Reported measurements

[measured] GaSe (hexagonal, direct, 300 K): band gap = 2.1 eV
[measured] In2Te3 (F-43m, sphalerite, 298 K): band gap = 1.0 eV
[measured] As2S3: band gap = 2.5 eV
[measured] PbTe (from conductivity slope or optical absorption edge, not stated which, 298 K): band gap = 0.3 eV
[measured] C (Fd-3m, diamond, natural diamond): band gap = 5.5 eV
[measured] Te (thermal gap from intrinsic conductivity, temperature-dependent conductivity): band gap = 0.3 eV
[measured] CuInSe2 (tetragonal, direct, 298 K): band gap = 1.0 eV
[measured] KF (direct): band gap = 10.8 eV
[measured] ZnO (film, free exciton peak plus 60 meV binding energy, photoluminescence): band gap = 3.3 eV
[measured] C (Fd-3m, film, diamond, CVD diamond film): band gap = 5.5 eV
[measured] RbBa2SnS4Cl (monoclinic): band gap = 2.8 eV
[measured] LiCl: band gap = 10.0 eV
[measured] P (red, approximate): band gap = 1.6 eV
[measured] GaN (film, cubic (β), on MgO, electron concentration at least 1e18 cm-3, excitonic effects neglected, modulated photoreflectance, 10 K): band gap = 3.3 eV
[measured] BaHgSnSe4 (orthorhombic): band gap = 2.0 eV
[measured] Eu3InP3 (approximate, from ln rho = Eg/2kT fit over 130-300 K, resistivity vs temperature): band gap = 0.5 eV
[measured] BaSnO3 (Pm-3m, cubic perovskite, indirect, optical, approximate): band gap = 3.0 eV
[measured] SiC (F-43m, 3C, indirect, low temperature): band gap = 2.4 eV
[measured] Hg0.71Cd0.29Te (80 K): band gap = 0.2 eV
[measured] TiO2 (P42/mnm, rutile, approximate, stoichiometric): band gap = 3.0 eV
[measured] ZnO (P63mc, wurtzite, direct, approximate, 298 K): band gap = 3.4 eV
[measured] CuGaSe2 (I-42d, film, chalcopyrite, direct, endpoint of composition fit): band gap = 1.7 eV
[measured] AlAs (indirect, X valley): band gap = 2.2 eV
[measured] CdTe (F-43m, sphalerite, direct, 298 K): band gap = 1.4 eV
[measured] ZnO (bulk literature value): band gap = 3.4 eV
[measured] ZnS (F-43m, zincblende, direct, 77 K): band gap = 3.8 eV
[measured] ZnTe (cubic, direct, 300 K): band gap = 2.3 eV
[measured] PbSe (direct, at L point, 77 K): band gap = 0.2 eV
[measured] EuCdGeSe4 (orthorhombic): band gap = 2.2 eV
[measured] InAs (from linear temperature relation, 0 K): band gap = 0.4 eV
[measured] TiOCl (Pmmn, bulk): band gap = 1.8 eV
[measured] BiOBr (P4/nmm, matlockite (PbFCl type), indirect): band gap = 2.9 eV